Values from experiment

Experiments find that TiHg (P4/mmm, L1_0) has a unit cell of a = 3.01 Å.
Experiment gives MnPb3H(AsO3)3 (trigonite) a unit cell of a = 7.26 Å, b = 6.81 Å, c = 11.09 Å.
Experiment gives NiVSb (F-43m, half-Heusler) a unit cell of a = 5.78 Å.
Experiments find that CoAsS (Pa-3, pyrite, high-temperature form, As randomly distributed) has a unit cell of a = 5.61 Å.
Experiment gives Cu0.5CeTe2 (orthorhombic) a unit cell of a = 7.66 Å, b = 8.5 Å, c = 6.27 Å.
Experiment gives NiI2 (R-3m, CdCl2 type) a unit cell of a = 3.895 Å, c = 19.63 Å.
Experiment gives Sr2LaTa3O11 a unit cell of a = 3.965 Å, b = 20.874 Å, c = 5.632 Å.
Experiments find that NiFe2O4 (inverse spinel) has a unit cell of a = 8.34 Å.
Experiments find that SnSc3C (Pm-3m, cubic antiperovskite) has a unit cell of a = 4.516 Å.
Experiment gives AlCl3(H2O)6 (R-3c, chloraluminite) a unit cell of a = 11.827 Å, c = 11.895 Å.
Experiments find that NbCo2 (Fd-3m, MgCu2 type (C15)) has a unit cell of a = 6.75 Å.
Experiments find that TlBa2CuO5 (P4/mmm) has a unit cell of a = 3.847 Å, c = 9.6 Å.
Experiment gives Ca5(AsO4)3F (svabite) a unit cell of a = 9.75 Å, c = 6.92 Å.
Experiments find that Gd0.29Ta0.87W0.13O3 (orthorhombic perovskite) has a unit cell of a = 3.869 Å, b = 3.858 Å, c = 7.738 Å.
Experiment gives AlP (F-43m, B3) a unit cell of a = 5.5 Å.
Experiment gives RbZn4Ga5S12 (hexagonal setting, rhombohedral, along a) a unit cell of a = 13.421 Å.